{"formula": "Na (298 K)", "source": "experimental", "standard entropy [cal/(mol K)]": 12.2}
{"formula": "MoC (298 K)", "source": "experimental", "standard entropy [cal/(mol K)]": 8.2}
{"formula": "ZnSe (298 K)", "source": "experimental", "standard entropy [cal/(mol K)]": 16.8}
{"formula": "KBr (298.16 K)", "source": "experimental", "standard entropy [cal/(mol K)]": 23.05}
{"formula": "KCl (NaCl type, 298 K)", "source": "experimental", "standard entropy [cal/(mol K)]": 19.73}
{"formula": "HgS (metacinnabar)", "source": "experimental", "standard entropy [cal/(mol K)]": 21.2}
{"formula": "MnSn2 (298 K)", "source": "experimental", "standard entropy [cal/(mol K)]": 31.28}
{"formula": "TlF (α, 298 K)", "source": "experimental", "standard entropy [cal/(mol K)]": 22.87}
{"formula": "Sn (298.15 K)", "source": "experimental", "standard entropy [cal/(mol K)]": 12.29}
{"formula": "Zr (α, 298 K)", "source": "experimental", "standard entropy [cal/(mol K)]": 9.18}
{"formula": "La2S3 (Ce2S3 type, 298 K)", "source": "experimental", "standard entropy [cal/(mol K)]": 39.43}
{"formula": "Zn3P2 (298 K)", "source": "experimental", "standard entropy [cal/(mol K)]": 36}
{"formula": "Zn(ClO4)2(H2O)6 (298.15 K)", "source": "experimental", "standard entropy [cal/(mol K)]": 130.4}
{"formula": "MnCl2 (298.15 K)", "source": "experimental", "standard entropy [cal/(mol K)]": 28.26}
{"formula": "ZrCl3 (298 K)", "source": "experimental", "standard entropy [cal/(mol K)]": 34.8}
{"formula": "Fe3O4 (Fd-3m, magnetite, 298.15 K)", "source": "experimental", "standard entropy [cal/(mol K)]": 36.03}
{"formula": "BaI2 (298 K)", "source": "experimental", "standard entropy [cal/(mol K)]": 40}
{"formula": "SiO2 (β-quartz (low-temperature quartz), 298 K)", "source": "experimental", "standard entropy [cal/(mol K)]": 10}
{"formula": "NbCl4 (298 K)", "source": "experimental", "standard entropy [cal/(mol K)]": 44}
{"formula": "MnSiO3 (triclinic, 298 K)", "source": "experimental", "standard entropy [cal/(mol K)]": 24.5}
{"formula": "NiTe (P63/mmc, NiAs type, 298 K)", "source": "experimental", "standard entropy [cal/(mol K)]": 19.13}
{"formula": "FeS (pyrrhotite, iron-rich, 298 K)", "source": "experimental", "standard entropy [cal/(mol K)]": 14.41}
{"formula": "VN (S(298.15 K) - S(0 K), zero-point entropy not included, 298.15 K)", "source": "experimental", "standard entropy [cal/(mol K)]": 8.91}
{"formula": "CuSO4(H2O)5 (298 K)", "source": "experimental", "standard entropy [cal/(mol K)]": 70.2}
{"formula": "CeO1.83 (298 K)", "source": "experimental", "standard entropy [cal/(mol K)]": 16.2}
{"formula": "NaAlO2 (298 K)", "source": "experimental", "standard entropy [cal/(mol K)]": 16.9}
{"formula": "C (298 K)", "source": "experimental", "standard entropy [cal/(mol K)]": 1.4}
{"formula": "SiO2 (C2/c, coesite, 298 K)", "source": "experimental", "standard entropy [cal/(mol K)]": 9.45}
{"formula": "Rb2Si2O5 (298 K)", "source": "experimental", "standard entropy [cal/(mol K)]": 51}
{"formula": "Fe0.947O (wuestite, 298 K)", "source": "experimental", "standard entropy [cal/(mol K)]": 13.7}
{"formula": "Fe0.947O (wustite, 298 K)", "source": "experimental", "standard entropy [cal/(mol K)]": 13.74}
{"formula": "LiCl (298 K)", "source": "experimental", "standard entropy [cal/(mol K)]": 13.9}